formula, source, unit cell
Pt5Cd21 (γ-brass type), measured, a = 9.88 Å
Cu10Sn3 (hexagonal), measured, "a = 7.33 Å, c = 7.864 Å"
"MnV2O4 (Fd-3m, cubic spinel, 298 K)", measured, a = 8.522 Å
"HfP (P63/mmc, γ'-MoC type)", measured, "a = 3.65 Å, c = 12.37 Å"